Laboratory data

[experimental] CoSb3 (300 K): thermal conductivity = 9 W/(m K)
[experimental] La2(Zr0.7Ce0.3)2O7 (1173 K): thermal conductivity = 1.1 W/(m K)
[experimental] BeO (P63mc, ceramic, wurtzite, guideline value, technical ceramic, 293 K): thermal conductivity = 210 W/(m K)
[experimental] SiO2 (quartz, along c, 873.2 K): thermal conductivity = 4.1 W/(m K)
[experimental] Bi (mean over 0-100 C, 273 to 373 K): thermal conductivity = 9 W/(m K)
[experimental] Al2O3 (ceramic, 573 K): thermal conductivity = 12.6 W/(m K)
[experimental] Zn (P63/mmc, hcp, 300 K): thermal conductivity = 116 W/(m K)
[experimental] InSb (7e+13 carriers per cm³, n-type, 80 K): thermal conductivity = 90 W/(m K)
[experimental] I2 (orthorhombic): thermal conductivity = 0.418 W/(m K)
[experimental] Al2O3 (600 K): thermal conductivity = 18.9 W/(m K)
[experimental] U (α, 293 K): thermal conductivity = 29.2 W/(m K)
[experimental] Si3N4 (ceramic, hot pressed, 373 K): thermal conductivity = 17.5 W/(m K)